{"formula": "CdInS2 (tetragonal (β))", "source": "experimental", "density [g/cm³]": 4.42}
{"formula": "Mn (298 K)", "source": "experimental", "density [g/cm³]": 7.39}
{"formula": "NaI (given as specific gravity)", "source": "experimental", "density [g/cm³]": 3.667}
{"formula": "Fe0.938Si0.062 (3.2 wt% Si, 298 K)", "source": "experimental", "density [g/cm³]": 7.65}
{"formula": "(MnO)0.318(ZnO)0.161(Fe2O3)0.521", "source": "experimental", "density [g/cm³]": 5.1}
{"formula": "WS2 (P63/mmc, C7)", "source": "experimental", "density [g/cm³]": 7.5}
{"formula": "W (Im-3m, bcc)", "source": "experimental", "density [g/cm³]": 19.1}
{"formula": "Ce2O3 (hexagonal, theoretical density)", "source": "experimental", "density [g/cm³]": 6.87}
{"formula": "Pd5Sb2 (stibiopalladinite, calculated from X-ray cell)", "source": "experimental", "density [g/cm³]": 10.8}
{"formula": "SrC2 (Fm-3m, cubic high-temperature form)", "source": "experimental", "density [g/cm³]": 3.04}
{"formula": "IBr (Cmc21, 283 K)", "source": "experimental", "density [g/cm³]": 4.4135}
{"formula": "Pu (Im-3m, epsilon, bcc, high-temperature phase, not at room temperature)", "source": "experimental", "density [g/cm³]": 16.51}
{"formula": "Ru (P63/mmc, hexagonal close-packed, 293 K)", "source": "experimental", "density [g/cm³]": 12.38}
{"formula": "Zr5Ge3 (P63/mcm, Mn5Si3 type)", "source": "experimental", "density [g/cm³]": 7.29}
{"formula": "BiF5 (298 K)", "source": "experimental", "density [g/cm³]": 5.55}
{"formula": "TiB2 (theoretical density)", "source": "experimental", "density [g/cm³]": 4.5}